GaZr2 has a band gap of 0 eV. It is a metal.

Take the band gap of ZrSe3 to be about 1.1 eV.